- ZnS (F-43m, zincblende, direct, 300 K): band gap (lab-measured) 3.71 eV
- InAs (direct, extrapolated to 0 K, 0 K): band gap (lab-measured) 0.43 eV
- ZnSe (F-43m, cubic): band gap (lab-measured) 2.82 eV
- CdGa2S4 (I-4, reflection spectra): band gap (lab-measured) 3.58 eV
- ZnS (film, polycrystalline, chemical bath deposited, 0.10 M precursors): band gap (lab-measured) 3.5 eV
- InAs0.91Sb0.09 (300 K): band gap (lab-measured) 0.29 eV
- Cu2CdSnSe4 (I-42m, stannite, 298 K): band gap (lab-measured) 0.9 eV
- CuInS2 (roquesite, direct, electroreflectance, 300 K): band gap (lab-measured) 1.53 eV
- CuGaTe2 (I-42d, chalcopyrite): band gap (lab-measured) 1.23 eV
- BiOI (P4/nmm, matlockite (PbFCl) type): band gap (lab-measured) 1.79 eV
- In0.94Ga0.06As0.82Sb0.18 (film, emission peak, undoped n-type layer lattice-matched to GaSb, electroluminescence, 298 K): band gap (lab-measured) 0.29 eV
- GaAs0.4P0.6: band gap (lab-measured) 2.1 eV
- BaCuSeF (P4/nmm, bulk sample, undoped, 298 K): band gap (lab-measured) 3.0 eV
- ZnSb: band gap (lab-measured) 0.6 eV
- TlInSe2 (indirect): band gap (lab-measured) 1.2 eV
- CdGeAs2 (p-type, photoconductivity, 295 K): band gap (lab-measured) 0.5 eV